When UO3 (γ) is measured, the density is 8 g/cm³.
When Cu (thermocouple wire, >99.5% Cu, 293 K) is measured, the density is 8.9 g/cm³.
Researchers measured SbBi6 (specific gravity of Bi-Sb alloy, 282.55 K) and found that its density is 9.434 g/cm³.
Researchers measured Cd (hex) and found that its density is 8.65 g/cm³.
When GeSSe (α) is measured, the density is 4 g/cm³.
Researchers measured FeS2 and found that its density is 4.9 g/cm³.
When Be(NO3)2(H2O)3 (298 K) is measured, the density is 1.6 g/cm³.
When Fe2(AsO4)(SO4)(OH)(H2O)5 (P21/c, sarmientite, measured specific gravity) is measured, the density is 2.58 g/cm³.
When AlAs (F-43m, sphalerite, 293 K) is measured, the density is 3.732 g/cm³.
When Au (extrapolated to 0 K, 0 K) is measured, the density is 19.488 g/cm³.
When B12C3 (boron carbide type) is measured, the density is 2.52 g/cm³.
Researchers measured ZnSO4(H2O)6 and found that its density is 2.1 g/cm³.